Measured properties

Experiments find that Si (film, 1e+16 carriers per cm³, epitaxial on Si, low defect density, 200 K) has an electron mobility of 2200 cm²/(V s).
Experiment gives Ga0.47In0.53As (film, 1e+15 carriers per cm³, n-type, VPE-grown, 77 K) an electron mobility of 35400 cm²/(V s).
Experiments find that Si (n-type, neutron-transmutation doped, flux 2e18 cm-2, annealed, Hall) has an electron mobility of 1690 cm²/(V s).
Experiment gives InAs (F-43m, zincblende, impurity concentration 2.3e16 cm-3) an electron mobility of 24000 cm²/(V s).
Experiment gives In0.54Ga0.46As (2.7e+16 carriers per cm³, n-type, undoped, 300 K) an electron mobility of 6240 cm²/(V s).
Experiment gives WO3 (Hall) an electron mobility of 10 cm²/(V s).
Experiment gives GaN (film, 7.8e+16 carriers per cm³, n-type, MOVPE-grown on sapphire, Hall, 297 K) an electron mobility of 500 cm²/(V s).
Experiment gives BaTiO3 (from fit to measured Hall data, Hall, 1273 K) an electron mobility of 0.15 cm²/(V s).